Laboratory data

Measurements on InI3 yield a formation enthalpy of -239 kJ/mol. By experiment, one obtains for Hg2Cl2 (calomel, 298.15 K) a formation enthalpy of -265.4 kJ/mol.